Experimental results

composition & method & band gap [eV] \\
\hline
TiO2 (direct, 300 K) & experiment & 3.0 \\